| formula | unit cell, experimental |
|---|---|
| CdS (α, hexagonal) | a = 4.135 Å, c = 6.749 Å |
| BaIn0.5Nb0.5O3 (perovskite, cubic or pseudocubic cell) | a = 4.145 Å |
| UO2Cl2(H2O) (powder) | a = 5.836 Å, b = 8.563 Å, c = 5.566 Å |
| Pt2Sn3 (P63/mmc) | a = 4.33 Å, c = 12.97 Å |
| SrCoO3 (hexagonal) | a = 5.486 Å, c = 4.2 Å |
| InP (F-43m, zincblende, 298 K) | a = 5.9 Å |
| AgBiSe2 (room-temperature phase, hexagonal, 298 K) | a = 4.18 Å, c = 19.67 Å |
| KHF2 (high-temperature cubic, 473 K) | a = 6.36 Å |
| BiF3 (YF3 type, orthorhombic) | a = 6.56 Å, b = 7.03 Å, c = 4.86 Å |
| Cd3Hg (body-centred tetragonal) | a = 16.53 Å, c = 12.09 Å |
| Ge2Sb2Te5 (metastable cubic) | a = 6.012 Å |
| Sr3Fe2F12 (I41, tetragonal) | a = 20.338 Å, c = 14.668 Å |
| K0.6Rb0.4Cl (powder) | a = 6.401 Å |
| Na2RbC60 (sc) | a = 14.028 Å |
| MnBi (P63/mmc, NiAs type) | a = 4.3 Å, c = 6.112 Å |
| Sr10(PO4)2(SO4)2(SiO4)2F2 (P63/m, apatite) | a = 9.787 Å, c = 7.33 Å |
| Cu2HgI4 (I-42m, β (low-temperature, tetragonal)) | a = 6.09 Å |
| La2(SO4)3(H2O)9 (hexagonal) | a = 10.98 Å, c = 8.13 Å |
| ZnPr (Pm-3m, CsCl type) | a = 3.677 Å |
| Na1.44Co(Fe(CN)6)0.76 (monoclinic, contains 7 wt% water) | a = 10.33 Å, b = 7.46 Å, c = 7.19 Å |
| TiSi2 (C54) | a = 8.23 Å, b = 4.77 Å, c = 8.58 Å |
| Cu2O | a = 4.26 Å |
| LaNi0.5Ru0.5O3 (perovskite, pseudocubic subcell, cube root of volume per formula unit) | a = 3.95 Å |
| GaTe (monoclinic, cell setting with beta near 104 deg) | a = 17.37 Å, b = 4.074 Å, c = 10.44 Å |
| Hf3Ge (P42/n, Ti3P type) | a = 10.92 Å, c = 5.42 Å |
| TiSe2 (P-3m1, CdI2 type) | c = 6.008 Å |
| Y2Ni15B9 (298 K) | a = 15.905 Å, b = 11.615 Å, c = 11.243 Å |
| HgS (cubic) | a = 5.815 Å |
| SrTiO3 (Pm-3m, film, cubic perovskite, epitaxial layer between YBa2Cu3O7 films) | a = 3.905 Å |
| Pb3(CO3)2(OH)2 (hydrocerussite) | a = 5.24 Å, c = 23.74 Å |
| NaSmO2 (tetragonal α-LiFeO2 structure) | a = 4.697 Å, c = 10.64 Å |
| CaMg3(PO4)2(OH)2 (thadeuite) | a = 6.412 Å, b = 13.563 Å, c = 8.545 Å |